Laboratory data

## BeO (ceramic, 99.5% pure, about 95% dense, 298 to 473 K)
Experimental results
linear thermal expansion coefficient: 6.4 10⁻⁶/K

## LaMnO3
Experimental results
linear thermal expansion coefficient: 12.5 10⁻⁶/K